ThO2 (Fm-3m, powder, fluorite, 293 K) by measurement -> unit cell a = 5.6 Å
NH4VO3 by measurement -> unit cell a = 4.91 Å, b = 11.79 Å, c = 5.83 Å
HfAl3 (I4/mmm, ZrAl3 type (DO23), slightly Al-rich) by measurement -> unit cell a = 3.98 Å
La (Im-3m, γ (bcc), above 865 °C) by measurement -> unit cell a = 4.26 Å
NbH0.33 (body-centred cubic) by measurement -> unit cell a = 3.32 Å
Na2Mo6Te6 (P63/m) by measurement -> unit cell a = 9.23 Å, c = 4.6 Å
La2CuO4 (orthorhombic) by measurement -> unit cell a = 5.36 Å, b = 5.4 Å, c = 13.14 Å
Na1.76Ca4Si25.68Al10.32O72(H2O)29.4 (stilbite) by measurement -> unit cell a = 13.64 Å, b = 18.24 Å, c = 11.27 Å
(LaO)4Sn2S6 (orthorhombic) by measurement -> unit cell a = 5.84 Å, b = 5.85 Å, c = 19 Å
Ag2Se (high-temperature cubic, 523 K) by measurement -> unit cell a = 4.98 Å
Yb3O(OH)5Cl2 (Y3O(OH)5Cl2 type) by measurement -> unit cell a = 13.11 Å
LaOFeAs (P4/nmm, powder, tetragonal) by measurement -> unit cell a = 4.04 Å, c = 8.74 Å
Sr (α, fcc) by measurement -> unit cell a = 6.08 Å
Cu2ZnSiS4 (orthorhombic, wurtzite-derived) by measurement -> unit cell b = 6.4 Å
FeTa3S6 (P6322, powder, ordered 2s-NbS2 superstructure) by measurement -> unit cell a = 5.74 Å, c = 12.29 Å
BaSi2 (orthorhombic) by measurement -> unit cell a = 8.92 Å, c = 11.58 Å
MgPr (Pm-3m, CsCl type) by measurement -> unit cell a = 3.88 Å
Cs2TeI6 (Fm-3m, powder, K2PtCl6 type) by measurement -> unit cell a = 11.7 Å
RbI (Fm-3m, NaCl structure, 300 K) by measurement -> unit cell a = 7.34 Å
PrOFeAs (P4/nmm, undoped, 298 K) by measurement -> unit cell c = 8.6 Å
Ca7.5Al15SiO32 (yoshiokaite) by measurement -> unit cell a = 9.93 Å, c = 8.22 Å
CdAl2S4 (tetragonal) by measurement -> unit cell a = 5.55 Å
Cr (Im-3m, bcc, 1773 K) by measurement -> unit cell a = 2.94 Å
KCaCl3 (chlorocalcite) by measurement -> unit cell a = 7.55 Å, b = 10.44 Å, c = 7.25 Å